Researchers measured LiNbO3 (at 633 nm, r13, clamped, at 50-86 MHz) and found that its Pockels coefficient is 8.6 pm/V. Researchers measured Ba0.25Sr0.75Nb2O6 (at 633 nm, r13 (= r23)) and found that its Pockels coefficient is 67 pm/V. When BaTiO3 (tetragonal, r42, clamped, flux-grown, 293 K) is measured, the Pockels coefficient is 820 pm/V. When BaTiO3 (tetragonal, r42) is measured, the Pockels coefficient is 1640 pm/V. When HgS (cinnabar, r11) is measured, the Pockels coefficient is 3.1 pm/V. When Sr0.61Ba0.39Nb2O6 (effective rc) is measured, the Pockels coefficient is 205 pm/V. Researchers measured LiTaO3 (at 633 nm, 3m, r33, clamped) and found that its Pockels coefficient is 30 pm/V. When K0.48Na0.48Li0.04Nb0.96Bi0.04O3 (ceramic, perovskite, effective linear coefficient r_c, poled ceramic) is measured, the Pockels coefficient is 120 pm/V. Researchers measured BaTiO3 (at 632.8 nm, tetragonal 4mm, r42, clamped) and found that its Pockels coefficient is 820 pm/V. Researchers measured NaBrO3 (at 633 nm, r41, low frequency 10 kHz, 293 K) and found that its Pockels coefficient is 0.57 pm/V. When K0.95Li0.05Ta0.4Nb0.6O3 (at 633 nm, tetragonal, effective r_c = r33 - (no/ne)^3 r13, low frequency, 298 K) is measured, the Pockels coefficient is 260 pm/V. Researchers measured BaTiO3 (at 632.8 nm, r33, unclamped, 298 K) and found that its Pockels coefficient is 105 pm/V. Researchers measured CdS (P63mc, at 1150 nm, wurtzite, r33, unclamped) and found that its Pockels coefficient is 3.2 pm/V.